Measured properties

Measurements on Cu (pure copper, 293 K) yield a resistivity of 1.7 μΩ cm.
Measurements on Mn (298 K) yield a resistivity of 147 μΩ cm.
By experiment, one obtains for Mg (conductivity, high purity, approximate, 300 K) a resistivity of 4.4 μΩ cm.
By experiment, one obtains for Hg (α, rhombohedral, in the basal plane, 227.6 K) a resistivity of 24 μΩ cm.
Measurements on Sc (P63/mmc, α, hcp (A3), in the basal plane, 298 K) yield a resistivity of 64 μΩ cm.
By experiment, one obtains for W (mean over crystal directions, isotropic within error, 273 K) a resistivity of 4.9 μΩ cm.
By experiment, one obtains for Ag0.9Pd0.1 a resistivity of 6.4 μΩ cm.
By experiment, one obtains for Fe (conductivity, electrolytic iron, 293 K) a resistivity of 10 μΩ cm.